Experimental results

[measured] SmFeAsO0.91F0.09 (polycrystal, spin-density-wave transition, approximate, nominal composition): Néel temperature = 120 K
[measured] KCr3(SO4)2(OH)6 (jarosite): Néel temperature = 1.8 K
[measured] Ho (P63/mmc, hcp, spiral order): Néel temperature = 132 K
[measured] Bi0.8Pb0.2Fe0.8Zr0.2O3 (R3c, polycrystal, perovskite): Néel temperature = 500 K
[measured] GdMo6S8 (Chevrel): Néel temperature = 0.84 K
[measured] LaMnO3 (Mn4+-free, annealed in CO2-Ar-H2 at 1350 C): Néel temperature = 150 K
[measured] Cu2FeGeS4 (briartite): Néel temperature = 12 K
[measured] SmFeO3: Néel temperature = 672 K